Reported measurements

composition & method & refractive index \\
\hline
KI (at 10600 nm) & experiment & 1.6191 \\
Na2Ca2Si9Al6O30(H2O)8 (at 589 nm, greatest principal value) & experiment & 1.5075 \\
Sc2O3 (film, nominal value for optical coatings) & experiment & 1.89 \\
CaSO4 (powder, at 589 nm, single value for birefringent pigment powder) & experiment & 1.59 \\
K2ZrSi6O15 (at 589 nm, dalyite, triclinic, middle principal value) & experiment & 1.59 \\
CdS (film, at 600 nm) & experiment & 2.01 \\
CoSO4(H2O)7 (at 589 nm, bieberite, artificial crystals, greatest principal value) & experiment & 1.4885 \\
Fe2(TeO3)2(SO4)(H2O)3 (Pnma, at 589 nm, poughite, greatest principal value) & experiment & 1.99 \\